Laboratory data

[experimental] KTaO3 (perovskite, 1273 K): hole mobility = 0.00064 cm²/(V s)
[experimental] C (Fd-3m, diamond, 298 K): hole mobility = 1500 cm²/(V s)
[experimental] Sb2Se3 (Pnma, orthorhombic): hole mobility = 45 cm²/(V s)
[experimental] GaN (undoped, near highest reported, 298 K): hole mobility = 70 cm²/(V s)
[experimental] CuGaSe2 (5e+18 carriers per cm³, p-type): hole mobility = 20 cm²/(V s)
[experimental] CuGaS2 (film, 1.5e+12 carriers per cm³, chalcopyrite, p-type, Hall): hole mobility = 78 cm²/(V s)
[experimental] AlSb (F-43m, 1e+16 carriers per cm³, zincblende, p-type, annealed, 500 K): hole mobility = 100 cm²/(V s)
[experimental] ZnSb (298 K): hole mobility = 300 cm²/(V s)
[experimental] BP (F-43m, sphalerite, low-temperature form, 300 K): hole mobility = 70 cm²/(V s)
[experimental] CuO (polycrystal, monoclinic, photoexcited holes, 1.44 eV excitation, Hall, 25 K): hole mobility = 8000 cm²/(V s)
[experimental] GaP (zincblende, 300 K): hole mobility = 120 cm²/(V s)
[experimental] W (Hall, 298 K): hole mobility = 20 cm²/(V s)
[experimental] InAs (F-43m, zincblende, high-purity, 300 K): hole mobility = 200 cm²/(V s)
[experimental] Cu2O (300 K): hole mobility = 50 cm²/(V s)
[experimental] SiC (P63mc, 1e+16 carriers per cm³, 6H, carriers is doping density): hole mobility = 90 cm²/(V s)
[experimental] Hg0.69Cd0.31Te (film, 1.9e+17 carriers per cm³, p-type, As-doped, MOCVD layer on GaAs, Hall, 77 K): hole mobility = 220 cm²/(V s)
[experimental] SiC (F-43m, film, 3.9e+17 carriers per cm³, 3C, p-type, TMA-doped, substrate removed, Hall): hole mobility = 20 cm²/(V s)
[experimental] CuInSe2 (5e+18 carriers per cm³, p-type): hole mobility = 63 cm²/(V s)
[experimental] SiC (F-43m, film, 3e+16 carriers per cm³, 3C, p-type, Al-doped, Hall): hole mobility = 40 cm²/(V s)
[experimental] Fe2O3 (ceramic, activated mobility, derived from conductivity, 1273 K): hole mobility = 0.25 cm²/(V s)
[experimental] GaP (film, p-type, 1e16-1e18 per cm3, as-grown (111) epitaxial film on spinel, 10 um thick, below bulk value): hole mobility = 80 cm²/(V s)
[experimental] Ga2O3 (amorphous, film, 3.2e+14 carriers per cm³, Cu-doped, p-type, sample 2, Hall): hole mobility = 0.26 cm²/(V s)
[experimental] PbS (300 K): hole mobility = 850 cm²/(V s)
[experimental] CdTe (undoped, 298 K): hole mobility = 80 cm²/(V s)